- C (graphite, 298 K): standard entropy (experimental) 1.3 cal/(mol K)